Values from experiment

- Si (double donor, first donor level (0/+), for Te): defect level below the conduction band (measured) 199 meV